Measured properties

Experiment gives Ca2Nb2O6F (Fd-3m, pyrochlore) a unit cell of a = 10.364 Å. Experiments find that CeFe3.5Co0.5Sb12 (Im-3, polycrystal, 5.7e+21 carriers per cm³, filled skutterudite, 298 K) has a unit cell of a = 9.135 Å. Experiment gives MoN (hexagonal, N superlattice) a unit cell of a = 5.725 Å, c = 5.608 Å. Experiments find that SiO2 (P3221, α-quartz) has a unit cell of a = 4.9 Å, c = 5.39 Å. Experiment gives Na3NpF8 (I4/mmm) a unit cell of a = 5.443 Å, c = 10.837 Å. Experiment gives MgMoO4 a unit cell of a = 10.281 Å, b = 9.291 Å, c = 7.03 Å. Experiment gives Y0.0176U0.9824Be13 a unit cell of a = 10.254 Å. Experiment gives ZnGeP2 (as-grown, stoichiometric melt) a unit cell of a = 5.465 Å, c = 10.709 Å. Experiments find that CaMg(B3O3(OH)5)2(H2O)6 (inderborite) has a unit cell of a = 12.137 Å, b = 7.433 Å, c = 19.234 Å. Experiments find that Ti3AuH2.8 (Pm-3n, Cr3Si type) has a unit cell of a = 5.29 Å. Experiment gives Dy (P63/mmc, hcp) a unit cell of a = 3.59 Å, c = 5.647 Å. Experiments find that Na2.74K0.26CeSi6O15(H2O)2 has a unit cell of a = 7.413 Å, b = 30.965 Å, c = 7.167 Å. Experiment gives TiCo (Pm-3m, B2) a unit cell of a = 2.993 Å. Experiment gives Li2Ga2GeS6 (orthorhombic) a unit cell of b = 22.73 Å. Experiment gives Ga (orthorhombic) a unit cell of a = 4.526 Å, b = 4.519 Å, c = 7.657 Å. Experiment gives Nd0.18Sm0.18Ca0.553Sr0.087MnO3 (polycrystal, orthorhombic) a unit cell of a = 5.369 Å, b = 5.37 Å, c = 7.58 Å. Experiments find that HfN (face-centred cubic) has a unit cell of a = 4.5 Å. Experiments find that Na2Ca(SO4)2 (glauberite) has a unit cell of a = 10.1 Å, b = 8.28 Å, c = 8.51 Å. Experiment gives Bi2Sr2CaCu2O8 (Bi2212, orthorhombic) a unit cell of a = 5.395 Å, b = 5.39 Å, c = 30.65 Å. Experiment gives Sc0.0103U0.9897Be13 a unit cell of a = 10.253 Å. Experiment gives ThSiO4 (β, monazite type (huttonite), synthetic, from α-ThSiO4 at 1400 C) a unit cell of a = 6.77 Å, b = 6.98 Å, c = 6.51 Å. Experiments find that TaNi3 (DOa) has a unit cell of a = 5.12 Å, b = 4.26 Å, c = 4.55 Å. Experiments find that Na4SnTe4 (orthorhombic) has a unit cell of a = 8.658 Å, b = 8.84 Å, c = 15.269 Å. Experiments find that PI3 (hexagonal) has a unit cell of a = 7.12 Å, c = 7.44 Å.